With a band gap of around 0.5 eV, RuSbTe is a semiconductor.

It takes approximately 0.1 eV to lift an electron across the band gap of CeRu4As12.